[measured] Fe (293 K): resistivity = 9.52 μΩ cm
[measured] Au0.153Pd0.847 (polycrystal, 400 K): resistivity = 23.19 μΩ cm
[measured] Cu (polycrystal, annealed copper standard (IACS), 293 K): resistivity = 1.724 μΩ cm
[measured] Pd (273 K): resistivity = 9.78 μΩ cm
[measured] Pt0.7Ir0.3 (annealed at 1000 C, 273 K): resistivity = 32.9 μΩ cm
[measured] Lu (at normal temperature, along c): resistivity = 34 μΩ cm
[measured] Ag (conductivity, 300 K): resistivity = 1.62 μΩ cm
[measured] Cr (polycrystal, 1473.2 K): resistivity = 80 μΩ cm
[measured] CoFeNiPt (Fm-3m, polycrystal, fcc, as-cast): resistivity = 26.1 μΩ cm
[measured] Cu (drawn, 293 K): resistivity = 1.724 μΩ cm
[measured] Co79Cr10.6Zr10.4 (amorphous): resistivity = 125 μΩ cm
[measured] CoSi: resistivity = 350 μΩ cm
[measured] W0.97Re0.03 (polycrystal, 0.5 mm wire, 1773 K): resistivity = 53.5 μΩ cm
[measured] Fe0.879Si0.121 (polycrystal, Fe-6.5 wt% Si, rapidly quenched): resistivity = 82 μΩ cm
[measured] WSi2 (I4/mmm, tetragonal, MoSi2 type, along c, 298 K): resistivity = 12.9 μΩ cm
[measured] Cu0.7Zn0.3 (70-30 brass, 293 K): resistivity = 6.2 μΩ cm